[measured] Fe (γ, austenite grain boundary): grain-boundary energy = 0.85 J/m²